formula	vacancy migration energy (lab-measured) [eV]
KCl (for K, 543 to 913 K)	0.71
NaCl (for Cl)	1
Al (single vacancy, quenched from 260-320 C)	0.65
Au (zone-refined, isothermal annealing)	0.84
LiF (cation vacancy, migration enthalpy, for Li)	0.7
Al (monovacancy)	0.58
NaCl (doped material, for Cl)	0.86
Pt	1.45
LaF3 (tysonite, from conductivity slope, 415 to 715 K, for F)	0.26
CsCl (cation migration, for Cs)	0.6
Au (change of slope method, quenched from 700 C or below)	0.82
CoO (from tracer diffusion versus vacancy concentration, for Co)	1.4
NaCl (for Cl, 523 to 1063 K)	1.15
Mg	0.52
W (Im-3m, bcc, monovacancy)	1.8
NaCl (activation enthalpy for mobility, pure and SrCl2-doped, for Na)	0.626